Reported measurements

composition, source, effective paramagnetic moment [μB]
TmS (for Tm), measured, 7.4